formula	elastic constant C12 (experimental) [GPa]
RbH2PO4	-6